composition & method & thermal conductivity [W/(m K)] \\
\hline
MgO (100% dense, 1273 K) & experiment & 7.11 \\